{"formula": "Cr (from measurements near half the Debye temperature)", "source": "experimental", "Debye temperature [K]": 430}
{"formula": "GaAs (F-43m, zinc blende, calorimetric)", "source": "experimental", "Debye temperature [K]": 360}
{"formula": "CsI (Pm-3m, CsCl structure, low-temperature limit, calorimetric, 0 K)", "source": "experimental", "Debye temperature [K]": 128}
{"formula": "PbCl2 (orthorhombic, from Hill average velocities, elastic, 298 K)", "source": "experimental", "Debye temperature [K]": 149}
{"formula": "Tb (low-temperature limit)", "source": "experimental", "Debye temperature [K]": 177}
{"formula": "SnSe (80 K)", "source": "experimental", "Debye temperature [K]": 210}
{"formula": "Rb (low-temperature limit, calorimetric)", "source": "experimental", "Debye temperature [K]": 56}
{"formula": "Ca0.75Fe4Sb12 (Im-3, polycrystal, filled skutterudite, 99% dense, hand milled and hot pressed, elastic, 298 K)", "source": "experimental", "Debye temperature [K]": 300}
{"formula": "Ca (average over temperature range of specific-heat data, calorimetric)", "source": "experimental", "Debye temperature [K]": 230}
{"formula": "Ba8Au6Ge40 (type-I clathrate, diffraction)", "source": "experimental", "Debye temperature [K]": 235}
{"formula": "KCl (T = 0 limit, heat capacity corrected to fixed volume, calorimetric, 0 K)", "source": "experimental", "Debye temperature [K]": 235}
{"formula": "MgFeAlO4 (Fd-3m, spinel)", "source": "experimental", "Debye temperature [K]": 500}
{"formula": "Pt (from low-temperature heat capacity, calorimetric)", "source": "experimental", "Debye temperature [K]": 237}
{"formula": "BaO (Fm-3m, rock salt, Hill average of single-crystal constants, elastic, 298 K)", "source": "experimental", "Debye temperature [K]": 292}
{"formula": "Nb3Sn (elastic, 100 K)", "source": "experimental", "Debye temperature [K]": 265}
{"formula": "Fe (α (bcc), calorimetric, 1 to 4 K)", "source": "experimental", "Debye temperature [K]": 432}